Task: give the experimental result for K3Ga3Ge7Se20 (monoclinic, 153 K).
Answer: unit cell a = 7.052 Å, b = 39.033 Å, c = 6.949 Å

Task: give the experimental result for Nd (hex, 298 K).
Answer: unit cell a = 3.66 Å

Task: give the experimental result for SrAl0.5Ta0.5O3 (cubic perovskite).
Answer: unit cell a = 3.895 Å

Q: What unit cell has been measured for S (I-4, laminar sulfur S_omega2 (S_chi), tetragonal)?
A: a = 4.58 Å, c = 16.32 Å.

Task: give the experimental result for Ca3SiO5 (T1, triclinic cell).
Answer: unit cell a = 11.67 Å, b = 14.24 Å, c = 13.72 Å

Q: What unit cell has been measured for VN (fcc)?
A: a = 4.1 Å.

Task: give the experimental result for Fe3O4 (monoclinic (mP56), below Verwey transition at 122 K).
Answer: unit cell a = 5.944 Å, b = 5.925 Å, c = 16.775 Å

Task: give the experimental result for Na2Se (Fm-3m, antifluorite).
Answer: unit cell a = 6.823 Å

Task: give the experimental result for Mn0.5Fe2.15O3.3F0.7 (Fd-3m, spinel, fired at 1100-1300 °C under CO2).
Answer: unit cell a = 8.462 Å

Q: What unit cell has been measured for NiTi (B19')?
A: a = 2.884 Å.

Task: give the experimental result for Cu3As (hexagonal).
Answer: unit cell a = 7.102 Å, c = 7.246 Å

Q: What unit cell has been measured for Ag2MnSnS4 (agmantinite, orthorhombic, natural mineral, axes a and c interchanged)?
A: a = 6.632 Å, b = 6.922 Å, c = 8.156 Å.

Task: give the experimental result for GeTe (R3m, rhombohedral, hexagonal axes).
Answer: unit cell a = 4.156 Å, c = 10.663 Å

Q: What unit cell has been measured for ZrCl4 (monoclinic)?
A: a = 6.361 Å, b = 7.407 Å, c = 6.256 Å.

Q: What unit cell has been measured for MnNb2O6 (columbite)?
A: c = 5.091 Å.

Task: give the experimental result for CdSnAs2 (I-42d, chalcopyrite).
Answer: unit cell a = 6.092 Å